Experimental results

## Pr0.85Gd0.15B4
Measured results
magnetic order: ferromagnetic